Experimental results

composition, source, refractive index
"Al2(SO4)3(H2O)17 (at 589 nm, alunogen, middle principal value)", experimental, 1.5
"Al (film, at 1500 nm, unannealed film, 89% dense, 78 K)", experimental, 0.78